{"formula": "Ni52Mn22.2Ga25.8", "source": "measured", "Curie temperature [K]": 349}
{"formula": "Tm (onset of square-wave ferromagnetic phase from antiferromagnetic phase)", "source": "measured", "Curie temperature [K]": 32}
{"formula": "La0.7Ca0.15Sr0.15MnO3", "source": "measured", "Curie temperature [K]": 338}
{"formula": "La0.7Sr0.25Na0.05Mn0.8Ti0.2O3", "source": "measured", "Curie temperature [K]": 125}
{"formula": "Au0.78Fe0.22 (inhomogeneous ferromagnet, random alloy)", "source": "measured", "Curie temperature [K]": 218}
{"formula": "MnCr2S4 (Fd-3m, spinel)", "source": "measured", "Curie temperature [K]": 77}
{"formula": "Fe85Zr10B5 (amorphous)", "source": "measured", "Curie temperature [K]": 300}
{"formula": "DyFe10V2", "source": "measured", "Curie temperature [K]": 540}
{"formula": "Pt0.9593Fe0.0407", "source": "measured", "Curie temperature [K]": 59}
{"formula": "Cr2Ge2Te6 (bilayer, quasi-Curie temperature in 0.075 T field)", "source": "measured", "Curie temperature [K]": 32}
{"formula": "Co61.6Gd8.9Mo14.0Ar15.5 (amorphous, film)", "source": "measured", "Curie temperature [K]": 410}
{"formula": "Gd0.9Tb0.1 (approximate)", "source": "measured", "Curie temperature [K]": 286}
{"formula": "HoMn12 (I4/mmm, ThMn12 type, ordering of lanthanide moments only; Mn orders antiferromagnetically at higher temperature)", "source": "measured", "Curie temperature [K]": 1.7}
{"formula": "GdFe10.4W0.8Mo0.8 (I4/mmm, ThMn12 type)", "source": "measured", "Curie temperature [K]": 550}
{"formula": "Zn0.27Fe2.73O4 (polycrystal, spinel)", "source": "measured", "Curie temperature [K]": 753}
{"formula": "La(Fe0.88Si0.12)13H1.3", "source": "measured", "Curie temperature [K]": 332}
{"formula": "Cu0.5Zn0.5Fe2O4 (heated in air, slowly cooled)", "source": "measured", "Curie temperature [K]": 420}
{"formula": "FePt (Fm-3m, disordered fcc)", "source": "measured", "Curie temperature [K]": 530}
{"formula": "Li0.5Fe2.5O4 (spinel, approximate)", "source": "measured", "Curie temperature [K]": 890}
{"formula": "Pr2Fe23B3 (I-43d)", "source": "measured", "Curie temperature [K]": 644}
{"formula": "Dy (helical to ferromagnetic transition)", "source": "measured", "Curie temperature [K]": 88.3}
{"formula": "BaFe12O19", "source": "measured", "Curie temperature [K]": 738}
{"formula": "Dy0.33Ho0.33Er0.33Ni (Pnma, polycrystal, FeB type, in 5 kOe field)", "source": "measured", "Curie temperature [K]": 40}
{"formula": "Dy (helical to ferromagnetic transition)", "source": "measured", "Curie temperature [K]": 88}
{"formula": "La0.47Bi0.2Ca0.33MnO3", "source": "measured", "Curie temperature [K]": 229}
{"formula": "Mn5Ga8 (approximate)", "source": "measured", "Curie temperature [K]": 210}
{"formula": "Fe91Zr9 (amorphous, hydrogen-free)", "source": "measured", "Curie temperature [K]": 230}
{"formula": "YCo (amorphous, film)", "source": "measured", "Curie temperature [K]": 550}
{"formula": "Fe4N (Fe4N type)", "source": "measured", "Curie temperature [K]": 761}
{"formula": "Ni53Mn23.5Ga23.5 (approximate)", "source": "measured", "Curie temperature [K]": 349}
{"formula": "Pr2Fe14B", "source": "measured", "Curie temperature [K]": 565}
{"formula": "La0.6Sm0.1Ba0.3MnO3", "source": "measured", "Curie temperature [K]": 290}